FeUO4 (Pbcn, orthorhombic Pbcn, below 42 K; Fe sublattice ferromagnetic, U spins antiferromagnetically coupled) by measurement -> magnetic order ferromagnetic
Er (conical, helical base plane) by measurement -> magnetic order ferromagnetic
CoFeMnNiAl (ordered bcc, as-cast, arc-melted) by measurement -> magnetic order ferromagnetic
NdFe4Sb12 by measurement -> magnetic order ferromagnetic
AlDyNi4 (P6/mmm, polycrystal, CaCu5 type) by measurement -> magnetic order ferromagnetic
MnN (film) by measurement -> magnetic order antiferromagnetic
DyRhSi (Pnma, TiNiSi type) by measurement -> magnetic order ferromagnetic
HoFe3(BO3)4 (P3121, easy-plane below 39 K, easy-axis below 5 K) by measurement -> magnetic order antiferromagnetic
Rb2NiF4 (I4/mmm, tetragonal) by measurement -> magnetic order antiferromagnetic
Cr (Im-3m, bcc, sinusoidal spin density wave, long-period modulation) by measurement -> magnetic order antiferromagnetic
TbPd2Ge (Pnma, Fe3C type) by measurement -> magnetic order antiferromagnetic
Rh2MnPb (Fm-3m, L21) by measurement -> magnetic order ferromagnetic
PrNi2B2C by measurement -> magnetic order antiferromagnetic
UNi2Si2 (I4/mmm, ThCr2Si2 type, uncompensated ++- stacking along c, below 53 K) by measurement -> magnetic order antiferromagnetic
CsMnCl3(H2O)2 (below the spin-flop field) by measurement -> magnetic order antiferromagnetic
FeCo (bcc) by measurement -> magnetic order ferromagnetic
Co2MnGe (cubic) by measurement -> magnetic order ferromagnetic
CaCrO3 (perovskite, canted) by measurement -> magnetic order antiferromagnetic
CrI3 by measurement -> magnetic order ferromagnetic
Fe3B by measurement -> magnetic order ferromagnetic
Na3Ni2BiO6 (zigzag order) by measurement -> magnetic order antiferromagnetic
GdBaFe2O5 (Pmma, CO2 (orthorhombic Pmma, stripe charge-ordered)) by measurement -> magnetic order antiferromagnetic
NiO (type 2 ordering) by measurement -> magnetic order antiferromagnetic
GdMn2Ge2 (collinear, low-temperature phase) by measurement -> magnetic order ferrimagnetic
Bi0.5Ca0.25Ba0.25Fe0.5Mn0.25Ti0.25O3 (ceramic, double perovskite) by measurement -> magnetic order ferrimagnetic
TmFeO3 (canted, weak ferromagnetism) by measurement -> magnetic order antiferromagnetic
Sc3In (weak itinerant-electron ferromagnet) by measurement -> magnetic order ferromagnetic
GdCu2 (polycrystal) by measurement -> magnetic order antiferromagnetic
UAs (NaCl type, type IA below 63 K) by measurement -> magnetic order antiferromagnetic
BaFe2As2 (stripe order) by measurement -> magnetic order antiferromagnetic
URu1.2Re0.8Si2 by measurement -> magnetic order ferromagnetic
La0.9Ce0.1Fe12B6 by measurement -> magnetic order antiferromagnetic